Measured properties

compound, source, static permittivity
"GaAs (ZnS structure, 4 K)", experimental, 12.9
"LiIO3 (point group 6, along c)", experimental, 6